Values from experiment

Experiments find that Si (n-type Si, with PtSi) has a Schottky barrier for electrons of 0.87 eV.

Experiment gives GaAs (n-type, electrodeposited Pt, annealed at 300 C, 5 um diode, with Pt, 298 K) a Schottky barrier for electrons of 0.94 eV.

Experiments find that GaP (n-type, with Al, 300 K) has a Schottky barrier for electrons of 1.07 eV.

Experiment gives CdTe (n-type, highest reported value, with Cu, 300 K) a Schottky barrier for electrons of 0.82 eV.

Experiment gives SiC (P63mc, 4H, n-type, with Ti0.58W0.42, 573 K) a Schottky barrier for electrons of 1.24 eV.

Experiments find that SiC (P63mc, (0001) face, 4H, n-type, Si face, with Pt, 300 K) has a Schottky barrier for electrons of 1.39 eV.

Experiment gives Si (as deposited, 20 C, with Ni) a Schottky barrier for electrons of 0.7 eV.

Experiment gives GaAs (n-type, with Pd) a Schottky barrier for electrons of 0.929 eV.

Experiment gives SiC (6H, n-type, Si face, with Mn, 300 K) a Schottky barrier for electrons of 0.96 eV.

Experiments find that GaN (n-type, thinnest Au film (28 nm), with Au) has a Schottky barrier for electrons of 0.78 eV.

Experiment gives CdS (n-type, chemically treated surface, with Cu) a Schottky barrier for electrons of 0.5 eV.

Experiments find that CdTe (n-type, with Au) has a Schottky barrier for electrons of 0.789 eV.

Experiment gives SiC (P63mc, 4H, n-type, before anneal, with Ni) a Schottky barrier for electrons of 1.45 eV.

Experiment gives Ga2O3 ((010) face, β, with Pd, 300 K) a Schottky barrier for electrons of 1.27 eV.

Experiment gives GaAs ((111) face, n-type, chemically etched surface, with Cu, 300 K) a Schottky barrier for electrons of 0.8 eV.

Experiments find that SiC (P63mc, 4H, n-type, unannealed contact, with Ni) has a Schottky barrier for electrons of 1.52 eV.

Experiments find that CdS (n-type, highest reported value, with Ni, 300 K) has a Schottky barrier for electrons of 0.45 eV.

Experiments find that Al2O3 (film, barrier 1 of asymmetric Al-Al2O3-Al tunnel junction, gaseous anodized oxide, with Al) has a Schottky barrier for electrons of 1.6 eV.

Experiment gives Si (with TiN) a Schottky barrier for electrons of 0.49 eV.

Experiments find that GaAs (2e+17 carriers per cm³, n-type, Ti-Pt-Au contact, unimplanted control, ideality factor 1.12, with Ti) has a Schottky barrier for electrons of 0.7 eV.

Experiment gives Si (n-type, cleaved surface, metal deposited in UHV, with Mo) a Schottky barrier for electrons of 0.59 eV.

Experiment gives GaAs ((110) face, n-type, in situ UHV-prepared contact, with Au) a Schottky barrier for electrons of 0.92 eV.

Experiment gives CdS (n-type, chemically treated surface, with Cu) a Schottky barrier for electrons of 0.41 eV.

Experiments find that Al0.48In0.52As (n-type, with Al) has a Schottky barrier for electrons of 0.8 eV.

Experiment gives ZnO (diode, ideality factor 2.27, with Au) a Schottky barrier for electrons of 0.54 eV.

Experiment gives ZnO (2e+17 carriers per cm³, n-type, H2O2-treated surface, with Pt) a Schottky barrier for electrons of 0.9 eV.

Experiment gives GaN (film, 5e+17 carriers per cm³, n-type, sputtered Cu, ideality factor 1.2, zero-bias barrier, with Cu, 298 K) a Schottky barrier for electrons of 1.13 eV.

Experiments find that Si (thick diode, with Au) has a Schottky barrier for electrons of 0.8 eV.

Experiment gives InP ((100) face, 4e+16 carriers per cm³, n-type, chemically etched surface, after annealing cycles at 250 C, approximate, with Au, 298 K) a Schottky barrier for electrons of 0.45 eV.

Experiments find that Al0.48In0.52As (film, n-type, nominally undoped MOVPE layer, with Pt) has a Schottky barrier for electrons of 0.76 eV.

Experiment gives GaN (with Ir) a Schottky barrier for electrons of 1.13 eV.

Experiments find that GaAs (film, (100) face, 1.4e+17 carriers per cm³, n-type, S-doped, Au evaporated at 150 C, unannealed, not image-force corrected as far as stated, with Au) has a Schottky barrier for electrons of 0.72 eV.